| composition | Debye temperature [K], measured |
|---|---|
| Sr (calorimetric, 0 K) | 147 |
| Ag (from T-cubed law below 20 K, calorimetric) | 229 |
| Na (low-temperature limit, T to 0 K, calorimetric) | 157 |
| Nb0.5Mo0.5 (Im-3m, bcc, calorimetric) | 380 |
| NaCl (approximate rounded value, literature scatter up to 20%) | 300 |
| GaAs (effective value at 300 K, 300 K) | 360 |
| NaBr (Fm-3m, rock salt, Hill average of room-temperature elastic constants, elastic, 295 K) | 210.6 |
| Al (from heat capacity at moderate temperatures, calorimetric) | 396 |